Laboratory data

- La0.48Y0.52 (R-3m, α-Sm type, from Tc and Debye temperature with mu* = 0.17, McMillan): electron–phonon coupling constant (measured) 0.56
- Ag (tunnelling): electron–phonon coupling constant (measured) 0.11
- V3Sn (A-15, McMillan): electron–phonon coupling constant (measured) 0.52
- V (empirical value): electron–phonon coupling constant (measured) 0.59
- Ag0.175Zn0.825: electron–phonon coupling constant (measured) 0.295
- Zr0.25Nb0.75 (bcc, from Tc and Debye temperature, mu* = 0.13 assumed, McMillan): electron–phonon coupling constant (measured) 0.93
- Pb0.6Tl0.2Bi0.2 (tunnelling): electron–phonon coupling constant (measured) 1.81
- Nb75Ge25 (amorphous, Coulomb pseudopotential taken as 0.13, McMillan): electron–phonon coupling constant (measured) 0.63